Values from experiment

compound & method & elastic constant C12 [GPa] \\
\hline
GaP (F-43m, cubic ZnS structure) & experiment & 62 \\
Lu & experiment & 32 \\
Nb (Im-3m, bcc) & experiment & 135 \\
Ni (293 K) & experiment & 147 \\
SiO2 (α-quartz, constant electric field, 298 K) & experiment & 7 \\
Al (Fm-3m, fcc, extrapolated to 0 K, 0 K) & experiment & 62 \\
MgSiO3 (orthorhombic perovskite, orthorhombic axes, Pbnm setting, 298 K) & experiment & 117 \\
U (orthorhombic, 298 K) & experiment & 46 \\